Experimental results

Si (donor, 0/+, interstitial, for Fe) | experimental | defect level above the valence band 0.385 eV
Si (doubly positive vacancy state, double donor, negative-U, for vacancy) | experimental | defect level above the valence band 0.13 eV
Si (acceptor, X-center, for Al-C pair) | experimental | defect level above the valence band 0.0563 eV
GaAs (deep center associated with Cu impurity, for Cu) | experimental | defect level above the valence band 0.45 eV
Ge (acceptor, second of three levels, for Cu) | experimental | defect level above the valence band 0.33 eV
Ge (first acceptor level (-/0) of E centre, activation energy for hole emission, not corrected for capture barrier, for P-vacancy pair) | experimental | defect level above the valence band 0.348 eV
Ge (acceptor, ionization energy, for Ga) | experimental | defect level above the valence band 0.0108 eV
Si (acceptor, attributed to interstitial Pt, for Pt) | experimental | defect level above the valence band 0.42 eV
Cu2O (acceptor, for O interstitial) | experimental | defect level above the valence band 0.2 eV
Si (level H109, slow-diffusing, for Hf) | experimental | defect level above the valence band 0.25 eV
Si (acceptor, for Pb) | experimental | defect level above the valence band 0.37 eV
GaAs (sensitizing center in Cu-diffused material, simple Cu or Cu-containing complex, for Cu) | experimental | defect level above the valence band 0.45 eV